Measured properties

According to lab measurements, LiClO4 (298.15 K) has a formation enthalpy of -381 kJ/mol.
According to lab measurements, MnO2 (pyrolusite, 298 K) has a formation enthalpy of -520 kJ/mol.
In the laboratory, La2O3 (298 K) shows a formation enthalpy of -1800 kJ/mol.
According to lab measurements, ZrC (298 K) has a formation enthalpy of -201 kJ/mol.
In the laboratory, ThO2 (Fm-3m, fluorite, 298 K) shows a formation enthalpy of -1230 kJ/mol.
In the laboratory, AuCl (298.15 K) shows a formation enthalpy of -35 kJ/mol.
In the laboratory, FeS (iron-rich pyrrhotite, α, 298 K) shows a formation enthalpy of -100 kJ/mol.
In the laboratory, MoCl4 (hexagonal, 298 K) shows a formation enthalpy of -474 kJ/mol.
According to lab measurements, AlSb (cubic, 298 K) has a formation enthalpy of -50 kJ/mol.
According to lab measurements, Fe(OH)3 (298 K) has a formation enthalpy of -833 kJ/mol.
In the laboratory, ZnSO4(H2O)6 (monoclinic, 298 K) shows a formation enthalpy of -2770 kJ/mol.
In the laboratory, V2O5 shows a formation enthalpy of -1550 kJ/mol.
According to lab measurements, Li0.69UO3 (δ, 298.15 K) has a formation enthalpy of -1430 kJ/mol.
According to lab measurements, AgTl3Te2 (298 K) has a formation enthalpy of -149 kJ/mol.
According to lab measurements, KF(H2O)2 (298 K) has a formation enthalpy of -1160 kJ/mol.
According to lab measurements, BaBr2 (Pnma, PbCl2 type) has a formation enthalpy of -758 kJ/mol.
According to lab measurements, SiO2 (quartz, 298 K) has a formation enthalpy of -911 kJ/mol.
According to lab measurements, NbSi2 (hexagonal) has a formation enthalpy of -138 kJ/mol.
In the laboratory, SiO2 (alpha quartz) shows a formation enthalpy of -911 kJ/mol.
In the laboratory, BaBr2(H2O) (298.15 K) shows a formation enthalpy of -1070 kJ/mol.
In the laboratory, CoSi (298 K) shows a formation enthalpy of -100 kJ/mol.
According to lab measurements, ZrN (Fm-3m, B1) has a formation enthalpy of -366 kJ/mol.
According to lab measurements, AmOHCO3(H2O)0.5 (crystalline, 241Am, from enthalpy of solution in 1 M HCl, 298.15 K) has a formation enthalpy of -1680 kJ/mol.
In the laboratory, SbI3 (298 K) shows a formation enthalpy of -95 kJ/mol.
In the laboratory, VO2 (298 K) shows a formation enthalpy of -714 kJ/mol.
According to lab measurements, InBr3 (298 K) has a formation enthalpy of -411 kJ/mol.
According to lab measurements, H2SiO3 (298 K) has a formation enthalpy of -1190 kJ/mol.
In the laboratory, GaP (cubic) shows a formation enthalpy of -102 kJ/mol.
In the laboratory, MgSe (Fm-3m, rocksalt, 298 K) shows a formation enthalpy of -272 kJ/mol.
According to lab measurements, PtS2 (hexagonal, 298 K) has a formation enthalpy of -111 kJ/mol.
According to lab measurements, Yb2O3 has a formation enthalpy of -1820 kJ/mol.
In the laboratory, CsF shows a formation enthalpy of -550 kJ/mol.